TiO2 (2p3/2, for Ti) was studied experimentally, and its core-level binding energy equals 459 eV.
MoO3 (3d5/2, referenced to Au 4f7/2 = 83.8 eV, for Mo) was studied experimentally, and its core-level binding energy equals 232.5 eV.